Experimental results

By experiment, one obtains for Cu0.913Si0.087 (intrinsic fault, 298 K) a stacking-fault energy of 0.005 J/m².